[measured] Zn (for Ni, along c, 563 to 664 K): activation energy of diffusion = 32.6 kcal/mol
[measured] Fe (Im-3m, α, for C): activation energy of diffusion = 19.2 kcal/mol
[measured] U (polycrystal, γ, for U, 1073 to 1313 K): activation energy of diffusion = 27.5 kcal/mol
[measured] Fe0.6Ni0.4 (γ, 0-0.1 wt% C, for C, 1123 to 1373 K): activation energy of diffusion = 33.4 kcal/mol
[measured] Fe0.2Pd0.8 (polycrystal, for Fe, 1373 to 1523 K): activation energy of diffusion = 64.4 kcal/mol
[measured] W (0.04% Fe, for Fe, 2200 to 2800 K): activation energy of diffusion = 140 kcal/mol
[measured] CdO (for O, 873 to 1123 K): activation energy of diffusion = 93 kcal/mol
[measured] Fe0.942Si0.058 (Fe-3 wt% Si, for Fe): activation energy of diffusion = 49.6 kcal/mol
[measured] Ni0.473Al0.527 (δ, for Co, 1323 to 1623 K): activation energy of diffusion = 56.6 kcal/mol
[measured] Cu0.52Zn0.48 (for Cu, 770 to 1090 K): activation energy of diffusion = 22 kcal/mol
[measured] Ni (polycrystal, for Sn): activation energy of diffusion = 65.5 kcal/mol
[measured] Ti (polycrystal, β, for Sc, 1192 to 1563 K): activation energy of diffusion = 32.7 kcal/mol